Values from experiment

[experimental] InP (n-type, vacuum-cleaved surface, with Au, 300 K): Schottky barrier for electrons = 0.52 eV
[experimental] SiC (4H, sputter-deposited contact, ideality factor 1.04, with Ti): Schottky barrier for electrons = 1.33 eV
[experimental] GaAs (n-type, with Ru): Schottky barrier for electrons = 1.09 eV
[experimental] GaAs ((100) face, n-type, clean surface, with Mn): Schottky barrier for electrons = 0.81 eV
[experimental] Si (n-type, (100) and (111) substrates, with CoSi2): Schottky barrier for electrons = 0.64 eV
[experimental] Si (amorphous, film, hydrogenated amorphous silicon (a-Si:H), highest value measured, with Pt): Schottky barrier for electrons = 1.1 eV
[experimental] ZnO (n-type, with Pd): Schottky barrier for electrons = 0.65 eV
[experimental] GaN (approximate, clean GaN surface, with Au): Schottky barrier for electrons = 1 eV
[experimental] Ge (n-type, with Au, 298 K): Schottky barrier for electrons = 0.61 eV
[experimental] CdS (n-type, chemically prepared surface, with Pd, 300 K): Schottky barrier for electrons = 0.61 eV
[experimental] Si (n-type Si, type A interface, with NiSi2): Schottky barrier for electrons = 0.64 eV
[experimental] GaAs ((110) face, n-type, clean UHV-cleaved surface, after 370 C anneal, with Cr, C-V): Schottky barrier for electrons = 0.74 eV
[experimental] GaAs (clean GaAs surface, with Pt): Schottky barrier for electrons = 0.85 eV
[experimental] SiC (F-43m, 3C, n-type, with Au): Schottky barrier for electrons = 0.99 eV
[experimental] ZnO (film, 1.4e+16 carriers per cm³, MBE film on p-Si, interface states present, with Au, 298 K): Schottky barrier for electrons = 0.92 eV
[experimental] GaAs ((110) face, n-type, atomically clean surface, with Cu, 300 K): Schottky barrier for electrons = 0.86 eV